ZnCl2 (I-42d, at 589 nm, α, higher of two principal indices) | lab-measured | refractive index 1.7
Cu3(IO3)6(H2O)2 (P-1, at 589 nm, bellingerite, middle principal value) | lab-measured | refractive index 1.9
Pr2(SO4)3(H2O)8 (at 589 nm, monoclinic, least principal value) | lab-measured | refractive index 1.5
MgCe(NO3)6(H2O)8 (at 589 nm, middle principal value) | lab-measured | refractive index 1.6